Researchers measured NdNiSn (Pnma, TiNiSi type) and found that its Curie-Weiss temperature is -4 K.